Measurements on Mg2SiO4 (Imma, β (wadsleyite), 298 K) yield a density of 3.4729 g/cm³.

Measurements on SiO2 (P41212, α-cristobalite, 298 K) yield a density of 2.33 g/cm³.

Measurements on MgCO3(H2O)5 yield a density of 1.73 g/cm³.

By experiment, one obtains for MgSiO3 (majorite, 298 K) a density of 3.522 g/cm³.

Measurements on Zr (given as specific gravity) yield a density of 6.45 g/cm³.

Measurements on Au (fcc, 293 K) yield a density of 19.3 g/cm³.

Measurements on B(OH)3 (P-1, sassolite) yield a density of 1.45 g/cm³.

By experiment, one obtains for (CaO)2(Al2O3)(H2O)8 (α1) a density of 1.95 g/cm³.

By experiment, one obtains for Pb(ReO4)2(H2O)2 a density of 5.16 g/cm³.

By experiment, one obtains for NbGe2 (P6222, CrSi2 type) a density of 8.2 g/cm³.

By experiment, one obtains for Zn4(PO4)2(OH)2(H2O)3 (spencerite) a density of 3.253 g/cm³.

By experiment, one obtains for Ga6SnTe10 (rhombohedral) a density of 5.67 g/cm³.

Measurements on Ca3Cr2(SiO4)3 (Ia-3d, uvarovite) yield a density of 3.77 g/cm³.

By experiment, one obtains for MgF2 (polycrystal, printed as specific gravity) a density of 3.18 g/cm³.

Measurements on Fe2O3 (true specific gravity after heating at 1000 C) yield a density of 5.195 g/cm³.

By experiment, one obtains for YbB6 (300 K) a density of 5.556 g/cm³.